## CdSe (F-43m, zincblende, 300 K)
Measured results
unit cell: a = 6.078 Å